Task: give the experimental result for LaOBr (to four Br in same layer, for La-Br).
Answer: bond length 3.29 Å

Q: What bond length has been measured for Y0.8Pr0.2Ba2Cu3O7 (orthorhombic, Ba-O(1) bond, for Ba-O)?
A: 2.7498 Å.

Task: give the experimental result for Bi2Mo3O12 (α, shortest Mo-O at Mo1 site, for Mo-O).
Answer: bond length 1.69 Å

Q: What bond length has been measured for Na2MoO4(H2O)2 (Pbca, powder, for Mo-O)?
A: 1.766 Å.

Q: What bond length has been measured for ZrI4 (γ, shortest of the inequivalent bonds, for Zr-I)?
A: 2.693 Å.

Q: What bond length has been measured for FeNiN (P4/mmm, for Ni-N)?
A: 1.86 Å.

Q: What bond length has been measured for Y2O3 (mean metal-oxygen distance in coordination shell, for Y-O)?
A: 2.28 Å.

Q: What bond length has been measured for YBa2(Cu0.97Co0.03)3O7 (powder, tetragonal, short Co-O shell around Co dopant; oxygen content 7-delta, for Co-O)?
A: 1.8 Å.

Q: What bond length has been measured for Sr(OH)2(H2O)8 (for O-H)?
A: 0.99 Å.

Q: What bond length has been measured for PbMoO4 (I41/a, scheelite, four longer of eight Pb-O bonds, for Pb-O)?
A: 2.632 Å.

Task: give the experimental result for BaAl2Ge2O8 (C2/c, celsian type, mean over coordination polyhedron, for Ge-O).
Answer: bond length 1.735 Å

Task: give the experimental result for V8O15 (P-1, Magnéli phase, triclinic, V8-V8 sites, in chain, metallic phase, for V-V, 298 K).
Answer: bond length 2.87 Å

Q: What bond length has been measured for MgSiO3 (R-3, ilmenite type, shorter of two distances, for Si-O)?
A: 1.768 Å.

Task: give the experimental result for PdSe2 (PdS2 type, within Se2 group, for Se-Se).
Answer: bond length 2.36 Å

Q: What bond length has been measured for MgCr2O4 (spinel, for Cr-Cr)?
A: 2.95 Å.

Task: give the experimental result for S (α (orthorhombic), for S-S).
Answer: bond length 2.04 Å

Task: give the experimental result for TlF (orthorhombic, distorted NaCl, Tl(I) site, shortest distance, for Tl-F).
Answer: bond length 2.54 Å

Q: What bond length has been measured for CuInS2 (I-42d, chalcopyrite, for In-S)?
A: 2.46 Å.

Q: What bond length has been measured for Zn2P2O7 (α, bridging O, averaged over three anions, for P-O)?
A: 1.57 Å.

Task: give the experimental result for FeO (high-spin, stoichiometric FeO, for Fe-O).
Answer: bond length 2.1615 Å

Task: give the experimental result for Xe (Fm-3m, fcc, for Xe-Xe, 92 K).
Answer: bond length 4.41 Å

Task: give the experimental result for LiN3 (C2/m, mean of 6 neighbours, for Li-N).
Answer: bond length 2.26 Å

Task: give the experimental result for BeSiN2 (wurtzite superstructure (oP16), for Si-N).
Answer: bond length 1.755 Å

Task: give the experimental result for RhBi2 (α, CoSb2 type, shorter of alternating metal-metal distances in chains, for Rh-Rh).
Answer: bond length 3.24 Å

Task: give the experimental result for TiO2 (P42/mnm, rutile, four bonds to shared edges, for Ti-O).
Answer: bond length 1.946 Å

Q: What bond length has been measured for MnAl6 (Cmcm, oC28, for Mn-Al)?
A: 2.435 Å.

Q: What bond length has been measured for ZnS (four-coordinate structure, for Zn-S)?
A: 2.34 Å.

Task: give the experimental result for Si (four-coordinate structure, for Si-Si).
Answer: bond length 2.35 Å

Task: give the experimental result for Tl2Mn2O7 (Fd-3m, pyrochlore, 6 equal bonds, for Mn-O).
Answer: bond length 1.9 Å

Task: give the experimental result for MnS (Fm-3m, rock salt, for Mn-S).
Answer: bond length 2.594 Å

Q: What bond length has been measured for Ho2Si2O7 (RE Di B, mean over SiO4 tetrahedron, fourth Si site, for Si-O)?
A: 1.65 Å.

Q: What bond length has been measured for AlN (P63mc, wurtzite, for Al-N, 300 K)?
A: 1.9 Å.